Experimental results

Researchers measured CrFe2O4 (Fd-3m, spinel, 10 K) and found that its saturation moment per atom is 0.29 μB.
Researchers measured MnFe2O4 (spinel, 0 K) and found that its saturation moment per atom is 0.66 μB.
Researchers measured Gd (crystalline Gd) and found that its saturation moment per atom is 7.5 μB.
Researchers measured GdRuSi (P4/nmm, powder, CeFeSi type, approximate, field-oriented free powder, 4 K) and found that its saturation moment per atom is 2.3 μB.
When Ni3Co (extrapolated to 0 K and infinite field, 0 K) is measured, the saturation moment per atom is 0.9 μB.
When Pr2Fe14B (tetragonal, 4.2 K) is measured, the saturation moment per atom is 2.2 μB.
When Rh2MnGe (L21) is measured, the saturation moment per atom is 1.2 μB.
Researchers measured Zn0.85Mn0.10Cu0.05O (film, (110) oriented) and found that its saturation moment per atom is 0.005 μB.
Researchers measured TbAl2 (Fd-3m, C15) and found that its saturation moment per atom is 2.9 μB.
When Fe (low temperature saturation) is measured, the saturation moment per atom is 2.2 μB.
Researchers measured CrTe (absolute saturation, 0 K) and found that its saturation moment per atom is 1.2 μB.
When Fe3O4 (magnetite) is measured, the saturation moment per atom is 0.58 μB.
When ErFe2Ni2B (in 8 T, 4.2 K) is measured, the saturation moment per atom is 0.65 μB.
When DyNi2Fe2B (at 7.5 T, 4.2 K) is measured, the saturation moment per atom is 0.65 μB.
When TmAl2 (Fd-3m, MgCu2 type (C15), 0 K) is measured, the saturation moment per atom is 1.6 μB.
Researchers measured Tb0.48Y0.32Sm0.2Fe2 (4.2 K) and found that its saturation moment per atom is 0.5 μB.
Researchers measured MnFe0.6Ga1.4O4 (spinel, quenched) and found that its saturation moment per atom is 0.093 μB.
Researchers measured DyCo4B (P6/mmm, CeCo4B type, 4.2 K) and found that its saturation moment per atom is 1 μB.
When Ni0.983Cr0.017 (extrapolated to 0 K from magnetization above 110 K) is measured, the saturation moment per atom is 0.53 μB.
Researchers measured Ce2Fe17C2.5 (R-3m, Th2Zn17 type, C content approximate, 4.2 K) and found that its saturation moment per atom is 1.6 μB.
When CoCr2O4 (spinel) is measured, the saturation moment per atom is 0.026 μB.
Researchers measured Nd3Co8Ni5B2 and found that its saturation moment per atom is 0.82 μB.
When CoPt (disordered, extrapolated to 0 K, 0 K) is measured, the saturation moment per atom is 1.1 μB.
Researchers measured LiZn0.5Mn1.5O4 (Fd-3m, spinel, 4 K) and found that its saturation moment per atom is 0.61 μB.